Table 1. Band gap of some solids
Material	Eg (eV)
ZnCe₆Si₂S₁₄	1.8
Pb₅Sb₈S₁₇	1.5